Measured properties

compound, source, melting point [K]
MnI2, experimental, 911.15
"CdSeO3 (β, closed vessel)", experimental, 970
"CdAs2 (congruent, maximum melting temperature, under 60 kPa vapor)", experimental, 900.5
Cu2O (cubic), experimental, 1515
"W2B (tetragonal, congruent)", experimental, 2944
Se, experimental, 493.35
Na2CO3 (hexagonal), experimental, 1130
BeO (hexagonal), experimental, 2725
"SiO2 (Fd-3m, high cristobalite)", experimental, 1996
PbO, experimental, 1160
"Hg (solid, triple point, ITS-90)", experimental, 234.32
"GeO2 (P3121, polycrystal, α-quartz type)", experimental, 1387
NiTl(PO3)3 (incongruent), experimental, 1031
BeCl2 (α), experimental, 678